formula & method & saturation magnetostriction [10⁻⁶] \\
\hline
Fe0.512Ni0.488 (polycrystal, fcc, 50 wt% Ni, 293 K) & experiment & 24 \\
Fe0.81Ga0.19 (polycrystal, A2, flame float-zoned rod, as grown, along rod axis, strong <001> texture, no prestress) & experiment & 100 \\